chromium arsenide
Energy gap: 0 eV

CrPS₄ (C2)
Energy gap: 2.0 eV